Laboratory data

| composition | Curie temperature [°C], experimental |
|---|---|
| Fe7S8 (monoclinic pyrrhotite, approximate) | 320 |
| Fe0.895Au0.105 | 768 |
| Fe0.942Si0.058 (silicon steel, 3 wt% Si) | 750 |
| Fe3NiN (perovskite) | 487 |
| Pr0.3Tb0.7Fe1.6Mn0.3 (Fd-3m, polycrystal, MgCu2 type Laves, melt-spun ribbon, annealed at 500 C) | 328 |
| Y2.6Ca0.4Fe4.2V0.2In0.6O12 (Ia-3d, ceramic, garnet) | 117 |
| Mn0.25Ni0.25Al0.50 (Pm-3m, kappa phase (CsCl type)) | 151 |